Reported measurements

As measured, CaIrO3 (powder, post-perovskite, 550 K) is found to have a unit cell of a = 3.147 Å, b = 9.9 Å, c = 7.318 Å.
As measured, LaTe3 (NdTe3 type) is found to have a unit cell of c = 4.41 Å.
As measured, Mo3Os (Pm-3n, β-W type, at 25 at.% Os) is found to have a unit cell of a = 4.969 Å.
As measured, UGe3 (Pm-3m, Cu3Au type) is found to have a unit cell of a = 4.196 Å.
As measured, CeRu3B2 (P6/mmm, hexagonal CeCo3B2 type) is found to have a unit cell of a = 5.527 Å.
As measured, Mo3Os (Pm-3n, A15) is found to have a unit cell of a = 4.973 Å.
As measured, LiIn (Fd-3m, NaTl type, 300 K) is found to have a unit cell of a = 6.793 Å.
Y5Co5Ga was studied experimentally, and its unit cell equals a = 4.123 Å, b = 10.289 Å, c = 20.539 Å.
As measured, Pb (fcc) is found to have a unit cell of a = 4.94 Å.
As measured, SeSn (cF8) is found to have a unit cell of a = 6.02 Å.
DyOsB2 (orthorhombic LuRuB2 type) was studied experimentally, and its unit cell equals a = 5.869 Å, b = 5.297 Å, c = 6.369 Å.
MnCs2(PO3)4 was studied experimentally, and its unit cell equals a = 11.546 Å, b = 13.249 Å, c = 7.976 Å.
As measured, Ti3O5 (β (monoclinic), 298 K) is found to have a unit cell of c = 10.02 Å.
As measured, BaPd2Sb2 (I4/mmm, ThCr2Si2 type) is found to have a unit cell of a = 4.725 Å, c = 10.772 Å.
Al2S3 (P63mc, wurtzite, 298 K) was studied experimentally, and its unit cell equals a = 3.579 Å, c = 5.829 Å.
As measured, (NO)Ho2(NO3)7(H2O)4 is found to have a unit cell of a = 8.061 Å, b = 11.401 Å, c = 21.107 Å.